For Cu2V2O7, the bandgap is approximately 2.2 eV. It takes around 2.2 eV to lift an electron across the bandgap of Cu2ZnSiSe4.